Values from experiment

## BiVO4 (powder, monoclinic scheelite)
Lab-measured results
unit cell: a = 5.19 Å, b = 11.7 Å, c = 5.1 Å

## Ti (Im-3m, β, bcc, high-temperature phase, above 880 °C)
Lab-measured results
unit cell: a = 3.31 Å

## LuCo0.64Si2 (CeNiSi2 type)
Lab-measured results
unit cell: a = 3.93 Å, b = 15.89 Å, c = 3.86 Å

## Ba(Mg0.5Te0.5)O3 (perovskite, (NH4)3FeF6 type)
Lab-measured results
unit cell: a = 8.13 Å

## Ce (Fm-3m, α, fcc, below -177 C)
Lab-measured results
unit cell: a = 4.85 Å

## Ge (diamond cubic)
Lab-measured results
unit cell: a = 5.66 Å

## InP (F-43m, sphalerite, 912 K)
Lab-measured results
unit cell: a = 5.89 Å

## Cu26V2Sn6S32 (cubic)
Lab-measured results
unit cell: a = 10.76 Å

## Ni1.81Co0.22Mn1.45In0.52 (tetragonal martensite, martensite, face-centred cell with a = b, 298 K)
Lab-measured results
unit cell: a = 5.6 Å, c = 6.8 Å

## IrSb2 (arsenopyrite, 298 K)
Lab-measured results
unit cell: b = 6.53 Å

## Al4.4Cu6.6Gd ((Al0.42Cu0.58)11Tb type)
Lab-measured results
unit cell: a = 14.3 Å, b = 14.96 Å, c = 6.57 Å

## CuZn3 (ε, hcp)
Lab-measured results
unit cell: a = 2.75 Å, c = 4.29 Å

## SrB6O10(H2O)2 (veatchite)
Lab-measured results
unit cell: a = 20.81 Å, b = 11.74 Å, c = 6.63 Å

## Mg7(OH)2Si8O22 (cummingtonite)
Lab-measured results
unit cell: a = 9.51 Å, b = 18.19 Å, c = 5.33 Å

## CdSbS2Br (monoclinic)
Lab-measured results
unit cell: a = 12.94 Å, b = 3.93 Å, c = 9.66 Å

## BaSn2S3 (powder, β, orthorhombic)
Lab-measured results
unit cell: a = 11.58 Å, b = 7.04 Å, c = 7.59 Å

## KAl(H2P2O7)2
Lab-measured results
unit cell: a = 4.89 Å, b = 7.45 Å, c = 7.76 Å

## Gd2(SO4)3(H2O)8 (monoclinic)
Lab-measured results
unit cell: a = 18.3 Å, b = 6.74 Å, c = 13.54 Å

## Cu2CdSiS4 (orthorhombic)
Lab-measured results
unit cell: c = 6.25 Å

## CsMnTiOF5 (Fd-3m, powder, RbNiCrF6 type (modified pyrochlore))
Lab-measured results
unit cell: a = 10.5 Å

## Ca5Sb3
Lab-measured results
unit cell: a = 12.5 Å, b = 9.51 Å, c = 8.29 Å

## Na2TiO3 (cubic)
Lab-measured results
unit cell: a = 4.5 Å

## Ca3(SO4)Ge(OH)6(CO3)(H2O)12 (carraraite)
Lab-measured results
unit cell: a = 11.06 Å, c = 10.63 Å

## Al66Cr28Si6 (P63/mmc, τ(μ), hexagonal)
Lab-measured results
unit cell: a = 32.3 Å, c = 12.4 Å

## MnS (P63mc, γ, wurtzite, 298 K)
Lab-measured results
unit cell: a = 3.98 Å

## SmMn2O5
Lab-measured results
unit cell: a = 7.43 Å, b = 8.59 Å, c = 5.7 Å

## Na5Ti2(Si2O7)(PO4)O2 (lomonosovite)
Lab-measured results
unit cell: a = 5.44 Å, b = 7.16 Å, c = 14.83 Å

## NpMn2 (polycrystal, Laves phase)
Lab-measured results
unit cell: a = 7.23 Å

## YBa2Cu2.91Fe0.06Al0.03O6.94 (ceramic, 123, orthorhombic)
Lab-measured results
unit cell: a = 3.86 Å, b = 3.89 Å, c = 11.68 Å

## Zr0.91Sn0.09TiO4 (ceramic, disordered (high-temperature form), quenched, cation-disordered)
Lab-measured results
unit cell: b = 5.49 Å, c = 5.03 Å

## BaFe12O19 (P63/mmc, ceramic, M-type hexagonal)
Lab-measured results
unit cell: a = 5.86 Å, c = 22.98 Å

## SrZrO3 (orthorhombic Pbnm)
Lab-measured results
unit cell: a = 5.79 Å, b = 5.82 Å, c = 8.2 Å